## KMg3AlSi3O10(OH)2 (phlogopite, natural mineral, Aldan)
Lab-measured results
Young's modulus: 68 GPa

## TiB2 (film, 2.0 um magnetron-sputtered coating on (TiAlSi)N sublayer)
Lab-measured results
Young's modulus: 366 GPa

## C (diamond)
Lab-measured results
Young's modulus: 1100 GPa

## C (Fd-3m, diamond, natural diamond)
Lab-measured results
Young's modulus: 1220 GPa

## SiC (ceramic, sintered with Al2O3 additive)
Lab-measured results
Young's modulus: 440 GPa

## MgAl2O4 (Fd-3m, ceramic, spinel, 673 K)
Lab-measured results
Young's modulus: 238 GPa

## H2O (P63/mmc, Ih, near the melting point, softest direction, along inclined to c and a)
Lab-measured results
Young's modulus: 8.6 GPa

## Al (film, sputtered, 0.05 um thick, possible thickness effect)
Lab-measured results
Young's modulus: 62 GPa

## SiC (ceramic, DSSiC grade, 293 K)
Lab-measured results
Young's modulus: 410 GPa

## Si (Fd-3m, polycrystal, diamond)
Lab-measured results
Young's modulus: 163.7 GPa

## PbF2
Lab-measured results
Young's modulus: 59.8 GPa

## Cu (annealed, over 99.90% pure, 293 K)
Lab-measured results
Young's modulus: 112.77 GPa

## SiC (fibre)
Lab-measured results
Young's modulus: 412 GPa

## Mo (wire, 99.9 wt.% Mo, 298 K)
Lab-measured results
Young's modulus: 343 GPa

## Li (Im-3m, bcc, 293 K)
Lab-measured results
Young's modulus: 10.5 GPa

## Al (298 K)
Lab-measured results
Young's modulus: 66.69 GPa

## Y0.214Zr0.786O1.893 (cubic stabilized zirconia, 20 wt% Y2O3)
Lab-measured results
Young's modulus: 233 GPa

## SiC (polymer-derived fibre, highest value reached)
Lab-measured results
Young's modulus: 440 GPa

## Ca (fcc)
Lab-measured results
Young's modulus: 21 GPa

## Sb
Lab-measured results
Young's modulus: 77.5 GPa

## Re (P63/mmc, hcp, approximate, commercially pure metal, 294 K)
Lab-measured results
Young's modulus: 455 GPa

## SiO2 (amorphous, fused quartz)
Lab-measured results
Young's modulus: 73.1 GPa

## Re (P63/mmc, hcp, approximate, commercially pure metal, 1366 K)
Lab-measured results
Young's modulus: 345 GPa

## Nb2AlC (P63/mmc)
Lab-measured results
Young's modulus: 286 GPa